Reported measurements

[experimental] GaAs (intrinsic, lattice-limited, 300 K): electron mobility = 8500 cm²/(V s)
[experimental] ZnO (film, 1.1e+17 carriers per cm³, n-type, annealed at 750 C in oxygen, in the basal plane, Hall, 300 K): electron mobility = 18.3 cm²/(V s)
[experimental] CdIn2Se4 (P-42m, pseudocubic, rough value, 298 K): electron mobility = 22 cm²/(V s)
[experimental] BaTiO3 (film, 1e+15 carriers per cm³, n-type, ink-jet printed film on Si wafer, Hall, 298 K): electron mobility = 0.001 cm²/(V s)
[experimental] In2O3 (film, 4.3e+19 carriers per cm³, 0.3 at.% Eu-doped, sprayed, annealed 250 C 1 h in nitrogen, Hall): electron mobility = 11.85 cm²/(V s)
[experimental] InP (boat grown, est. impurities 6e16 cm-3, 77 K): electron mobility = 23400 cm²/(V s)
[experimental] CdS (film, evaporated polycrystalline film, substrate 100 C, resistivity 24 ohm cm, thermally activated mobility, Hall, 300 K): electron mobility = 4.4 cm²/(V s)
[experimental] GaAs (F-43m, sphalerite, 298 K): electron mobility = 8800 cm²/(V s)
[experimental] In2O3 (film, Ti-doped, Ti/(In+Ti) about 1.7 at.%, as-deposited, approximate maximum): electron mobility = 80 cm²/(V s)
[experimental] Si (2e+17 carriers per cm³, n-type, carriers given as doping level, 298 K): electron mobility = 600 cm²/(V s)
[experimental] CdS: electron mobility = 240 cm²/(V s)
[experimental] InP (drift, 300 K): electron mobility = 4600 cm²/(V s)
[experimental] GaAs (film, 1.1e+14 carriers per cm³, n-type epitaxial layer, Hall, 300 K): electron mobility = 6600 cm²/(V s)
[experimental] GaAs (F-43m, zincblende, intrinsic, 77 K): electron mobility = 160000 cm²/(V s)
[experimental] GaN (2.8e+18 carriers per cm³, n-type, Ge-doped, unirradiated, Hall): electron mobility = 253 cm²/(V s)
[experimental] VO2 (approximate, nearly constant across metal-insulator transition, Hall): electron mobility = 0.1 cm²/(V s)